Measured properties

- ZnS (hexagonal (6mm), unclamped, along c): static permittivity (experimental) 8.7
- Si (Fd-3m, diamond, 298 K): static permittivity (experimental) 11.7
- NdGaO3 (at 18.5 GHz, in the basal plane, 297 K): static permittivity (experimental) 21.9
- KI (300 K): static permittivity (experimental) 5.115
- Pb0.85Ca0.15ZrO3 (ceramic): static permittivity (experimental) 79
- S (298 K): static permittivity (experimental) 3.5
- KH2PO4 (small alternating voltage, along b, 298 K): static permittivity (experimental) 42
- NiO (298 K): static permittivity (experimental) 13
- LiYW2O8 (ceramic, at microwave frequency): static permittivity (experimental) 14.8
- GaP (F-43m, zincblende, clamped): static permittivity (experimental) 12
- SrTiO3 (film, at 1 GHz, approximate, epitaxial (100) film on LaAlO3): static permittivity (experimental) 150
- NH4H2PO4 (clamped, along c): static permittivity (experimental) 13.8
- TbFeO3 (real part, at submillimetre wavelengths (100-1000 GHz), near AF-mode AFMR, along b, 300 K): static permittivity (experimental) 24
- MgF2 (at 10-30 GHz, in the basal plane, 300 K): static permittivity (experimental) 5.48
- Al2O3 (ceramic, 99.5% alumina, microwave substrate): static permittivity (experimental) 10
- RbCl (298 K): static permittivity (experimental) 4.91
- K2CrO4: static permittivity (experimental) 7.31
- Si3N4 (ceramic, 1273 K): static permittivity (experimental) 7.96
- PbZr0.53Ti0.47O3 (film, perovskite, 0.5 um sol-gel film on Pt, 111 preferred orientation, dissipation factor 0.13): static permittivity (experimental) 850
- K0.48Na0.52NbO3 (approximate, at 1 kHz): static permittivity (experimental) 600
- Sr3MgNb2O9 (ceramic, perovskite, 10.3 GHz, 2 mol% Mn added): static permittivity (experimental) 33
- Zn1.3Ti0.1Zr0.2Fe1.4O4 (α): static permittivity (experimental) 36
- MgAl2O4 (Fd-3m, spinel, at 1 MHz, 298 K): static permittivity (experimental) 8.4
- Sc2O3 (298 K): static permittivity (experimental) 13